Reported measurements

[experimental] Fe3O4 (Fd-3m, spinel, inverse spinel): magnetic order = ferrimagnetic
[experimental] Tb3Fe5O12 (garnet, non-collinear): magnetic order = ferrimagnetic
[experimental] LaMn0.5Co0.5O3 (perovskite, insulating): magnetic order = ferromagnetic
[experimental] Gd3Al2 (polycrystal): magnetic order = ferromagnetic